compound, source, activation energy of diffusion [eV]
"Ag (dilute, for Ni, 1023 to 1223 K)", lab-measured, 2.38
"GaAs (As-rich, 1 atm As4; fit to data of several groups, for C)", lab-measured, 3.13
"Fe (Fm-3m, γ, self-diffusion, high-purity, for Fe)", lab-measured, 2.797
MgO (for Ge), lab-measured, 4
Si (for B), lab-measured, 3.68
"GaP (component I, for Au, 1323 to 1523 K)", lab-measured, 2.5
"Si (relaxed, for As, 1155 to 1393 K)", lab-measured, 3.81
"Si (neutral divacancy, p-type Czochralski, for divacancy)", lab-measured, 1.31